formula	Curie-Weiss temperature (experimental) [K]
CeRhSi3 (I4mm, BaNiSn3 type, Curie-Weiss fit above about 150 K, along c)	-160
YbCuAl	-34